Measured properties

[measured] Fe5Si3 (P63/mcm, D8_8 (Mn5Si3 type), 6g site, for Fe, 0 K): ordered moment = 1.55 μB
[measured] Mn3ZnC (tetragonal (c/a < 1), Mn(III) face site, spiral phase below 233 K, for Mn): ordered moment = 1.6 μB